By experiment, one obtains for InSb (F-43m, zinc-blende) a Knoop hardness of 220 kgf/mm².
By experiment, one obtains for InP (F-43m, zincblende, 300 K) a Knoop hardness of 535 kgf/mm².
Measurements on LiF yield a Knoop hardness of 120 kgf/mm².
Measurements on TiO2 yield a Knoop hardness of 925 kgf/mm².
Measurements on Cu (polycrystal, electrodeposited, fluoborate bath, fibrous, 100 g load) yield a Knoop hardness of 56 kgf/mm².
By experiment, one obtains for Yb2O3 (cubic) a Knoop hardness of 650 kgf/mm².
By experiment, one obtains for B4C (ceramic, 100 g load, molded, 298 K) a Knoop hardness of 2760 kgf/mm².
Measurements on TiB2 (120 g load) yield a Knoop hardness of 3400 kgf/mm².
Measurements on SiC (hexagonal α, 100 g load, in the basal plane) yield a Knoop hardness of 2755 kgf/mm².
Measurements on SiO2 (quartz, approximate) yield a Knoop hardness of 800 kgf/mm².
Measurements on CdS ((10-10) face, 25 g load, indenter parallel to [0001]) yield a Knoop hardness of 55 kgf/mm².
Measurements on InBi ((001) face, 10 g load) yield a Knoop hardness of 12 kgf/mm².
Measurements on TiC ((001) face, along [1-10], 889 K) yield a Knoop hardness of 880 kgf/mm².
By experiment, one obtains for W2B5 (120 g load) a Knoop hardness of 2500 kgf/mm².
By experiment, one obtains for MgO (Fm-3m, (001) face, rocksalt, along [110]) a Knoop hardness of 780 kgf/mm².
By experiment, one obtains for BeO (hexagonal) a Knoop hardness of 1300 kgf/mm².